Task: give the experimental result for CdS.
Answer: elastic constant C11 85.6 GPa

Task: give the experimental result for Y (P63/mmc, hcp, 350 K).
Answer: elastic constant C11 77.1 GPa

Task: give the experimental result for Ge.
Answer: elastic constant C11 129.3 GPa

Task: give the experimental result for Mg2SiO4 (forsterite, 1700 K).
Answer: elastic constant C11 269.8 GPa

Task: give the experimental result for TiSe2 (P-3m1, trigonal).
Answer: elastic constant C11 120 GPa

Task: give the experimental result for KCl (300 K).
Answer: elastic constant C11 40.1 GPa

Q: What elastic constant C11 has been measured for GaPO4 (alpha-quartz type, 298 K)?
A: 66.58 GPa.

Q: What elastic constant C11 has been measured for MgO (Fm-3m, halite)?
A: 293 GPa.

Task: give the experimental result for NaCN (γ).
Answer: elastic constant C11 25.34 GPa

Q: What elastic constant C11 has been measured for FeS2 (Pa-3, pyrite, 298 K)?
A: 381.8 GPa.

Task: give the experimental result for Al2O3 (300 K).
Answer: elastic constant C11 497.35 GPa

Task: give the experimental result for NiSO4(H2O)6 (tetragonal, 298 K).
Answer: elastic constant C11 32.09 GPa

Task: give the experimental result for ZnS (302 K).
Answer: elastic constant C11 97.6 GPa

Task: give the experimental result for Ir (cubic, adiabatic, 298 K).
Answer: elastic constant C11 600 GPa

Q: What elastic constant C11 has been measured for NaCl (halite, 298 K)?
A: 49.1 GPa.

Task: give the experimental result for ZnSe (298 K).
Answer: elastic constant C11 90.09 GPa

Q: What elastic constant C11 has been measured for CaO (Fm-3m, NaCl type, 298 K)?
A: 223 GPa.

Q: What elastic constant C11 has been measured for Th (Fm-3m, α, fcc, 300 K)?
A: 77.02 GPa.

Task: give the experimental result for SiO2 (α quartz).
Answer: elastic constant C11 87 GPa

Q: What elastic constant C11 has been measured for Al2SiO5 (andalusite)?
A: 233 GPa.

Q: What elastic constant C11 has been measured for CuCl?
A: 45.4 GPa.

Q: What elastic constant C11 has been measured for LiBr (Fm-3m, NaCl type, 300 K)?
A: 39.2 GPa.

Task: give the experimental result for Al2O3.
Answer: elastic constant C11 492 GPa

Task: give the experimental result for (ZrO2)0.8(Y2O3)0.2 (cubic).
Answer: elastic constant C11 372 GPa

Q: What elastic constant C11 has been measured for Pb (cubic, 296 K)?
A: 49.66 GPa.

Q: What elastic constant C11 has been measured for Au (Fm-3m, fcc, 298 K)?
A: 192.4 GPa.

Q: What elastic constant C11 has been measured for Cd (hexagonal, 298 K)?
A: 108 GPa.

Q: What elastic constant C11 has been measured for Ag3SbS3 (R3c, pyrargyrite)?
A: 52.7 GPa.

Task: give the experimental result for Cd (hexagonal, 298 K).
Answer: elastic constant C11 116 GPa

Task: give the experimental result for Bi12GeO20 (I23, 300 K).
Answer: elastic constant C11 128.48 GPa

Q: What elastic constant C11 has been measured for CsI (293 K)?
A: 24.5 GPa.

Task: give the experimental result for NaCl.
Answer: elastic constant C11 48.99 GPa